Laboratory data

When EuB6 (Pm-3m, powder, CaB6 type) is measured, the magnetic order is ferromagnetic.

Researchers measured GdN (stoichiometric) and found that its magnetic order is ferromagnetic.

When Pb(Fe0.5Nb0.5)O3 (powder, G-type, weak ferromagnetism below Néel temperature) is measured, the magnetic order is antiferromagnetic.

When Co2VAl (L21/B2) is measured, the magnetic order is ferromagnetic.

When Bi6Ti2.8Fe1.52Mn0.68O18 (film, Aurivillius) is measured, the magnetic order is ferromagnetic.

Researchers measured CeOFeAs (Fe sublattice, spin-density wave) and found that its magnetic order is antiferromagnetic.

Researchers measured Pr0.5Ca0.5MnO3 (collinear CE-type, charge-ordered state, zero field) and found that its magnetic order is antiferromagnetic.

Researchers measured Co (β) and found that its magnetic order is ferromagnetic.

Researchers measured Gd (P63/mmc, hcp) and found that its magnetic order is ferromagnetic.

When Cr2BeO4 (chrysoberyl type, orthorhombic, cycloidal spiral, 4.5 K) is measured, the magnetic order is antiferromagnetic.

Researchers measured LaFeO3 (orthorhombic distorted perovskite, Fe spins slightly canted, weak ferromagnetism) and found that its magnetic order is antiferromagnetic.

When YFeO3 (Pnma, orthorhombic perovskite, with weak ferromagnetism) is measured, the magnetic order is antiferromagnetic.

Researchers measured FeO (below 200 K, Fe-deficient) and found that its magnetic order is antiferromagnetic.

When V2O3 (insulating phase below 150 K) is measured, the magnetic order is antiferromagnetic.

Researchers measured UOSe (4.2 K) and found that its magnetic order is antiferromagnetic.

Researchers measured YBa2Cu3O6 (oxygen content 6.0 to 6.15, non-superconducting, Cu(2) spins) and found that its magnetic order is antiferromagnetic.

When CoCO3 (slightly canted, antiferromagnetism vector in basal plane) is measured, the magnetic order is antiferromagnetic.

When Sr7Fe10O22 (perovskite-like) is measured, the magnetic order is antiferromagnetic.

When La0.67Ca0.33Mn0.95Co0.05O3 (Pnma, orthorhombically distorted perovskite) is measured, the magnetic order is ferromagnetic.

When Ti0.92Co0.08O2 (I41/amd, film, anatase, 298 K) is measured, the magnetic order is ferromagnetic.

Researchers measured FeSi0.5Ge0.5 (polycrystal, weak itinerant ferromagnet) and found that its magnetic order is ferromagnetic.

Researchers measured Sm3Ga5O12 (garnet) and found that its magnetic order is antiferromagnetic.

Researchers measured K2IrCl6 and found that its magnetic order is antiferromagnetic.

Researchers measured CrN (distorted rock-salt structure below transition) and found that its magnetic order is antiferromagnetic.